Pu (polycrystal, γ, earlier, less pure samples, on heating) by measurement -> linear thermal expansion coefficient 39 10⁻⁶/K
Sn (β, along c, 273 to 293 K) by measurement -> linear thermal expansion coefficient 28.99 10⁻⁶/K
Pu (α, monoclinic, along b, 294 to 377 K) by measurement -> linear thermal expansion coefficient 72 10⁻⁶/K
SiO2 (amorphous, mean over a range up to 70 C) by measurement -> linear thermal expansion coefficient 0.5 10⁻⁶/K
GdBaCo2O5 (ceramic, oxygen content 5+delta, mean over unstated high-temperature range) by measurement -> linear thermal expansion coefficient 21.3 10⁻⁶/K
Ce0.8Sm0.2O1.9 (298 to 1173 K) by measurement -> linear thermal expansion coefficient 11.4 10⁻⁶/K
SiO2 (β-quartz, along a, 873 to 1073 K) by measurement -> linear thermal expansion coefficient -0.1 10⁻⁶/K
AgI (α-, β-AgI, 750 K) by measurement -> linear thermal expansion coefficient 44.6 10⁻⁶/K
CaF2 (200 K) by measurement -> linear thermal expansion coefficient 15.6 10⁻⁶/K
Si3N4 (ceramic, sintered with Y2O3 additive, contains glass phase) by measurement -> linear thermal expansion coefficient 3.2 10⁻⁶/K
Dy (α, along c, 298 K) by measurement -> linear thermal expansion coefficient 15.6 10⁻⁶/K
Al2O3 (ceramic, 99% alumina, sintered, not fully dense, 298 to 1273 K) by measurement -> linear thermal expansion coefficient 8.2 10⁻⁶/K